[experimental] Rb3PdF5 (P4/mbm, Rb3PdF5 type): unit cell = a = 7.47 Å, c = 6.5 Å
[experimental] Al63.6Pd30.2Fe6.2 (Fm-3, γ, 1/0 cubic approximant, doubled cubic cell): unit cell = a = 15.52 Å
[experimental] Ca2Pd3Ga (R-3m, Y2Rh3Ge type, 298 K): unit cell = a = 5.63 Å, c = 12.3 Å
[experimental] SrBi2Ta1.8W0.2O9 (ceramic, sintered at 1150 C): unit cell = a = 5.48 Å, b = 5.47 Å, c = 25.04 Å
[experimental] Mn2P (P-62m, Fe2P type, P-rich limit): unit cell = a = 6.06 Å, c = 3.44 Å
[experimental] In2Ga2ZnO7 (P63/mmc, (2,1)-type): unit cell = a = 3.31 Å, c = 29.48 Å
[experimental] In2Te3 (F-43m, zincblende): unit cell = a = 6.14 Å
[experimental] Gd2Ge2O7 (P41212, L2 type, tetragonal): unit cell = a = 6.9 Å
[experimental] Mg3Pb3TeAs2O14 (polycrystal, trigonal): unit cell = a = 8.54 Å, c = 5.25 Å
[experimental] PtSe2 (P-3m1, CdI2 type, 1219 K): unit cell = a = 3.75 Å, c = 5.14 Å
[experimental] SrThO3 (monoclinic distorted perovskite): unit cell = a = 6.32 Å, b = 3.24 Å, c = 4.93 Å
[experimental] MnB (FeB type (B27)): unit cell = a = 5.56 Å, b = 2.98 Å, c = 4.15 Å
[experimental] K4Zr3Te17 (153 K): unit cell = a = 10.15 Å, c = 11.67 Å
[experimental] Ag5Cd8 (γ-brass type): unit cell = a = 10 Å
[experimental] Mg1.2Fe1.6V0.2O4 (Fd-3m, spinel, slowly cooled): unit cell = a = 8.38 Å
[experimental] MnSO4(H2O)4 (monoclinic): unit cell = a = 5.97 Å
[experimental] CaNi(OH)(AsO4) (nickelaustinite): unit cell = a = 7.46 Å, b = 8.96 Å, c = 5.92 Å
[experimental] LiTaO3 (trigonal): unit cell = a = 5.15 Å, c = 13.78 Å
[experimental] InAlMnO4 (R-3m, (1,1)-type): unit cell = a = 3.31 Å
[experimental] Cs3Fe2Cl9 (α, hexagonal): unit cell = a = 7.28 Å
[experimental] Ni3Sn2S2 (monoclinic): unit cell = a = 9.33 Å, b = 5.4 Å, c = 5.46 Å
[experimental] Mg3Al2Si3O12 (pyrope, synthetic end member): unit cell = a = 11.46 Å
[experimental] Ho3Ni7B2 (P63/mmc, 298 K): unit cell = c = 14.31 Å
[experimental] Ce3Si6N11 (tetragonal): unit cell = a = 10.14 Å, c = 4.84 Å
[experimental] PbSc0.5667W0.2833Ti0.15O3 (Fm-3m, powder, perovskite, B-site ordered, doubled perovskite cell): unit cell = a = 8.1 Å
[experimental] La(Cu0.78Mn0.22)11 (Ce(Mn0.55Ni0.45)11 type, Mn-rich end of homogeneity range): unit cell = a = 8.44 Å, c = 4.98 Å
[experimental] AlPO4 (berlinite (trigonal)): unit cell = c = 10.94 Å
[experimental] Er2Co7B3 (P6/mmm, 298 K): unit cell = a = 5.01 Å
[experimental] S5N5AuCl4: unit cell = a = 5.34 Å, b = 12 Å, c = 10.16 Å
[experimental] Ca(OH)2 (P-3m1, CdI2 type (C6)): unit cell = a = 3.58 Å
[experimental] Ce3Al (Pm-3m, Cu3Au type): unit cell = a = 4.99 Å
[experimental] NaAl(SO4)2(H2O)12 (cubic (soda alum)): unit cell = a = 12.21 Å